Measured properties

- Rh (373 K): Seebeck coefficient (experimental) 1.2 μV/K
- Rh7B3: Seebeck coefficient (experimental) 0.3 μV/K
- ZrC0.903: Seebeck coefficient (experimental) -6.3 μV/K
- GaAs (4.3e+17 carriers per cm³, n-type by sign): Seebeck coefficient (experimental) -195 μV/K